## Cr0.112Fe0.115Ni0.773 (polycrystal, for Cr, 1298 to 1548 K)
Lab-measured results
diffusion prefactor D0: 2.3 cm²/s

## Fe (for H, 1173 to 1673 K)
Lab-measured results
diffusion prefactor D0: 0.012 cm²/s

## Pr (polycrystal, β, for Fe, 1075 to 1180 K)
Lab-measured results
diffusion prefactor D0: 0.004 cm²/s

## Ni0.494Al0.506 (δ, for Co, 1423 to 1623 K)
Lab-measured results
diffusion prefactor D0: 0.0044 cm²/s

## Ni0.494Co0.506 (57Co tracer, for Co, 853 to 1253 K)
Lab-measured results
diffusion prefactor D0: 0.094 cm²/s

## CaTiSiO5 (titanite, 3He, for He)
Lab-measured results
diffusion prefactor D0: 0.021 cm²/s

## Fe0.85Pt0.15 (polycrystal, for Pt, 1053 to 1693 K)
Lab-measured results
diffusion prefactor D0: 1.1 cm²/s

## Fe (for Nb, 1059 to 1162 K)
Lab-measured results
diffusion prefactor D0: 50 cm²/s